Values from experiment

Researchers measured GaAs (at doping of 1e16 cm-3, 298 K) and found that its electron mobility is 6000 cm²/(V s). When CdSb (298 K) is measured, the electron mobility is 300 cm²/(V s). When Si (n-type, 10 ohm cm, 298 K) is measured, the electron mobility is 1400 cm²/(V s). When GaAs (film, 3e+14 carriers per cm³, n-type OMCVD epilayer, carriers given as ND-NA, 77 K) is measured, the electron mobility is 64000 cm²/(V s).